Pd77.5Cu6Si16.5 (amorphous, metallic glass) | lab-measured | density 10.3 g/cm³
PbSe (Fm-3m, halite type, X-ray density) | lab-measured | density 8.285 g/cm³
Si (bulk, slightly doped) | lab-measured | density 2.33 g/cm³
Al2O3 (theoretical full density) | lab-measured | density 3.94 g/cm³